Experimental results

NpCo2Ge2 (I4/mmm, ThCr2Si2 type, for Np) | experimental | ordered moment 1.5 μB
NiS2 (vaesite, first antiferromagnetic configuration, for Ni) | experimental | ordered moment 1 μB
NiFe2O4 (octahedral site, for Fe) | experimental | ordered moment 4.7 μB
UAs (Fm-3m, for U) | experimental | ordered moment 1.9 μB
YBa2Cu3O6 (planar Cu(2) site, antiferromagnetic state, for Cu) | experimental | ordered moment 0.6 μB
TlBa2YCu2O7 (for Cu) | experimental | ordered moment 0.52 μB
CoO (for Co, 77 K) | experimental | ordered moment 3.5 μB
CoAl0.5Fe1.5O4 (Fd-3m, powder, spinel, Co2+ on octahedral B site, for Co, 295 K) | experimental | ordered moment 2.7 μB